The band gap is 4.0 eV for K3Ta3B2O12 and 3.02 eV for Bi4B2O9.